BaMg3SiN4 is a wide-gap material with a band gap of around 4.0 eV.

Ba3Ir4Ge16 has a band gap of 0 eV. It is a metal.